Measured properties

compound	density (experimental) [g/cm³]
As (near STP)	5.778
MnO (manganosite, 298 K)	5.368
Si3N4 (α)	3.167
MnF2 (P42/mnm, rutile, 298 K)	3.922
SrCO3 (strontianite, specific gravity, rounded)	3.7
ZnV2O4 (Fd-3m, spinel)	5.17
Na	0.94
NaSCN	1.7
LuI3 (Ce-doped scintillator)	5.6
CaAl2Si2O8 (amorphous, anorthite-composition glass, specific gravity)	2.7
FeS2 (298 K)	5
Y2Fe14B	6.98
Ag (average of listed range, 298 K)	10.5
Cu7.52GeSe5.52I0.48 (cubic, calculated from lattice parameters)	6.218
CaS2O6(H2O)4 (hexagonal)	2.176
Po (simple cubic, 298 K)	9.31